composition, source, work function [eV]
"W ((110) face, mean value, from positive to negative ion ratio of NaCl beam, 1800 to 2200 K)", measured, 5
Ca, measured, 2.9
As, measured, 4.7
LuB6, measured, 3
"SnO2 (film, polycrystalline)", measured, 4.8
Be (hcp), measured, 5
Ta (Richardson T^2 equation), measured, 4.1
Bi (average over several experimental determinations), measured, 4.4
Nb (Richardson value), measured, 4.2
"TbB12 (compact sample, effective value at 1900 K, 1900 K)", measured, 4.5
Ce, measured, 2.8
"BaO (apparent, from Richardson plot)", measured, 1.4